According to lab measurements, VC0.875 (298 K) has a unit cell of a = 4.17 Å. According to lab measurements, PdSb2 (Pa-3, pyrite) has a unit cell of a = 6.44 Å. In the laboratory, Ca4Al6O13 (I-43m, sodalite type) shows a unit cell of a = 8.86 Å. In the laboratory, AsS (realgar) shows a unit cell of a = 6.56 Å, b = 13.5 Å, c = 9.71 Å. In the laboratory, Ca2GeS4 (orthorhombic) shows a unit cell of b = 8.18 Å. According to lab measurements, N3P3Cl5Br has a unit cell of a = 14.24 Å, b = 13 Å, c = 6.28 Å. In the laboratory, FeO (face-centered cubic) shows a unit cell of a = 4.28 Å. According to lab measurements, K2PbFe(NO2)6 has a unit cell of a = 10.33 Å. According to lab measurements, FeAsS (arsenopyrite, natural crystal, slightly As-rich) has a unit cell of c = 5.74 Å. According to lab measurements, CsPO3 (room-temperature form) has a unit cell of a = 12.71 Å, b = 4.32 Å, c = 6.83 Å. In the laboratory, Th0.8Nd0.2O1.9 (Fm-3m, fluorite) shows a unit cell of a = 5.59 Å. In the laboratory, Bi4Ti3O12 (Aurivillius n=3) shows a unit cell of a = 5.44 Å, b = 33.06 Å, c = 5.46 Å. In the laboratory, NaK3P2O7(H2O)4 shows a unit cell of a = 5.68 Å, b = 11.99 Å, c = 17.51 Å. According to lab measurements, W2B5 (P63/mmc, D8h (W2B5 type)) has a unit cell of a = 2.98 Å, c = 13.87 Å. In the laboratory, BaSO4 (cubic, high-temperature modification) shows a unit cell of a = 7.39 Å. In the laboratory, Mg3La (Fm-3m, DO3) shows a unit cell of a = 7.49 Å. According to lab measurements, LaNiMg2 (MgCuAl2 type) has a unit cell of b = 10.28 Å. According to lab measurements, NaVO3 (ferroelectric monoclinic, 298 K) has a unit cell of a = 10.49 Å, b = 9.43 Å, c = 5.86 Å. According to lab measurements, La6Al3.33Se14 (hexagonal Ce6Al3.33S14 type) has a unit cell of a = 10.43 Å, c = 6.21 Å. In the laboratory, Tb0.8Zr0.2Al3 (Pm-3m, AuCu3 type) shows a unit cell of a = 4.2 Å. In the laboratory, Pb3(UO2)11O14 shows a unit cell of a = 28.46 Å, b = 8.38 Å, c = 6.76 Å. In the laboratory, Li0.88Ti0.03FePO4 (powder, olivine) shows a unit cell of a = 10.32 Å, b = 6 Å, c = 4.69 Å. According to lab measurements, SrBAsO5 has a unit cell of a = 7.05 Å. In the laboratory, AlFe24O6(PO4)17(OH)12(H2O)75 (cacoxenite, hexagonal) shows a unit cell of a = 27.67 Å. According to lab measurements, Tl3AsS3 (R3m, ellisite, synthetic) has a unit cell of a = 9.57 Å, c = 6.99 Å. According to lab measurements, AgInS2 (I-42d, chalcopyrite, 298 K) has a unit cell of a = 5.82 Å, c = 11.17 Å. In the laboratory, Na10.6K0.5Si24.9Al11.1O72(H2O)32 (powder, zeolite ZK-14 (CHA), hexagonal axes, hydrated, 298 K) shows a unit cell of a = 13.82 Å, c = 15.15 Å. In the laboratory, RuAs2 (marcasite) shows a unit cell of a = 5.43 Å, b = 6.18 Å, c = 2.97 Å. In the laboratory, Sc2TiIr5B2 (P4/mbm, Ti3Co5B2 type, 298 K) shows a unit cell of a = 9.33 Å, c = 3.1 Å. In the laboratory, KCrSe2 shows a unit cell of a = 3.8 Å. In the laboratory, ZrSi (orthorhombic) shows a unit cell of a = 6.98 Å. According to lab measurements, Au3Cu2PbTe2 (bilibinskite) has a unit cell of a = 4.09 Å.